## PbS (n-type, heavily doped 6.6e18 to 1.35e20 cm-3)
Experimental results
electron mass: 0.16 m_e

## PbTe (band curvature mass, single valley, longitudinal, 298 K)
Experimental results
electron mass: 0.21 m_e

## ZnTe (weighted average over directions)
Experimental results
electron mass: 0.12 m_e

## CuAlS2
Experimental results
electron mass: 0.12 m_e

## Si (composite average of the conduction band masses)
Experimental results
electron mass: 0.26 m_e

## Si (conductivity, from measured longitudinal and transverse masses)
Experimental results
electron mass: 0.2588 m_e

## GaAs (approximate, 300 K)
Experimental results
electron mass: 0.06 m_e

## Si (Fd-3m, diamond, density-of-states, one valley, 300 K)
Experimental results
electron mass: 0.33 m_e

## AlSb ((100) minimum)
Experimental results
electron mass: 0.33 m_e

## AlAs (X valley, recommended value, transverse)
Experimental results
electron mass: 0.22 m_e

## Si (cyclotron mass, valleys with long axis at 45 degrees, along [110])
Experimental results
electron mass: 0.24 m_e

## HgTe (along [001])
Experimental results
electron mass: 0.027 m_e

## Ga0.47In0.53As (approximate)
Experimental results
electron mass: 0.04 m_e

## CuI (weighted average over directions)
Experimental results
electron mass: 0.33 m_e

## GaSe (in the basal plane)
Experimental results
electron mass: 0.5 m_e

## Ge (L minimum, transverse, 4.2 K)
Experimental results
electron mass: 0.082 m_e

## CdS (P63mc, wurtzite, almost isotropic)
Experimental results
electron mass: 0.19 m_e

## Cd3As2 (tetragonal)
Experimental results
electron mass: 0.04 m_e

## Sn (Fd-3m, gray tin (alpha), density-of-states, Gamma8 band, 1.3 K)
Experimental results
electron mass: 0.0236 m_e

## PbSe (from low-temperature measurements, transverse)
Experimental results
electron mass: 0.04 m_e

## GaAs (F-43m, zincblende, lower (zone-centre) valley)
Experimental results
electron mass: 0.067 m_e

## GaP (n-type, 300 K)
Experimental results
electron mass: 0.35 m_e

## Si (single-valley density-of-states (geometric mean))
Experimental results
electron mass: 0.32 m_e

## ZnSiP2 (I-42d, 300 K)
Experimental results
electron mass: 0.11 m_e